Experimental results

## SiC (ceramic, dense, fine-grained, typical value, 1273 K)
Experimental results
thermal conductivity: 45 W/(m K)

## KCl (80 K)
Experimental results
thermal conductivity: 35 W/(m K)

## Ag0.9Pd0.1
Experimental results
thermal conductivity: 142 W/(m K)

## Al2O3 (R-3c, ceramic, α (corundum), 99.9% alumina, grain size 1-6 um, 293 K)
Experimental results
thermal conductivity: 38.9 W/(m K)